Q: What longitudinal speed of sound has been measured for BeO (298 K)?
A: 12 km/s.

Q: What longitudinal speed of sound has been measured for CaCO3 (calcite, isotropic average)?
A: 6.6 km/s.

Q: What longitudinal speed of sound has been measured for CoSb3 (Im-3, skutterudite, 99% dense, 298 K)?
A: 4.8 km/s.

Q: What longitudinal speed of sound has been measured for KMnF3 (Pm-3m, perovskite, Hill average of single-crystal constants, 298 K)?
A: 5.6 km/s.

Task: give the experimental result for H2O (ice).
Answer: longitudinal speed of sound 4 km/s

Task: give the experimental result for (ZrO2)0.88(Y2O3)0.12 (Fm-3m, fluorite, Hill average from single-crystal constants, 298 K).
Answer: longitudinal speed of sound 7.3 km/s

Task: give the experimental result for SiO2 (quartz, isotropic polycrystalline average).
Answer: longitudinal speed of sound 6 km/s

Q: What longitudinal speed of sound has been measured for C (Fd-3m, diamond, natural diamond)?
A: 18 km/s.